Values from experiment

PbCO3 (298.15 K) was studied experimentally, and its formation enthalpy equals -699.1 kJ/mol. Ni2O3 (298 K) was studied experimentally, and its formation enthalpy equals -487 kJ/mol. As measured, LuIr (298 K) is found to have a formation enthalpy of -171 kJ/mol. As measured, Cd3P2 (298 K) is found to have a formation enthalpy of -113 kJ/mol. As measured, FeS (P-62c, troilite, 298 K) is found to have a formation enthalpy of -101 kJ/mol. NiAl (298 K) was studied experimentally, and its formation enthalpy equals -117.6 kJ/mol. XeF4 (solid, 298 K) was studied experimentally, and its formation enthalpy equals -277.4 kJ/mol. MgMoO4 (monoclinic, 298 K) was studied experimentally, and its formation enthalpy equals -1400.4 kJ/mol.